Reported measurements

formula	unit cell (measured)
Ca12Mg4(CO3)4(BO3)7Cl(OH)2(H2O) (sakhaite)	a = 14.64 Å
ZnMn2O4 (I41/amd, hetaerolite)	a = 5.75 Å, c = 9.17 Å
SrKPO4 (β-K2SO4 type)	b = 5.51 Å
Rb0.3MoO3 (blue bronze)	a = 18.635 Å, b = 7.555 Å, c = 10.094 Å
CoRh2O4 (Fd-3m, spinel)	a = 8.495 Å
MgNiZn (Fd-3m, C15 Cu2Mg type)	a = 7.022 Å
BaNH (cubic)	a = 5.852 Å
FeAsS (arsenopyrite)	a = 5.76 Å, b = 5.69 Å, c = 5.785 Å